Laboratory data

composition	bond length (experimental) [Å]
PuPb3 (Pm-3m, AuCu3 type, for Pu-Pb)	3.4
PCl5 (CsCl type, PCl4+ PCl6-, in PCl4+ cation, for P-Cl)	1.97
Cr(NH3)3(O2)2 (Pnma, orthorhombic, within peroxide group, Cr in 4-fold position, for O-O)	1.45
K2B4O7(H2O)4 (mean over BO4 tetrahedra, for B-O)	1.48
Ni (Fm-3m, fcc, for Ni-Ni, 293 K)	2.491
SrCrF4 (KBrF4 type, for Cr-F)	1.98
SiO2 (P42/mnm, stishovite, approximate, mean of six bonds, for Si-O)	1.77
ZnF2 (P42/mnm, rutile, four equal bonds of MX6 octahedron, for Zn-F)	2.046
KCu4S3 (P4/mmm, for K-S)	3.34
PdF2 (P42/mnm, rutile, four shorter bonds, for Pd-F)	2.155
Na1.72Al10.66Li0.30O17 (R-3m, beta″ alumina, mean, tetrahedral Al(3) spacer site, for Al-O)	1.74
ScN (for Sc-N)	2.25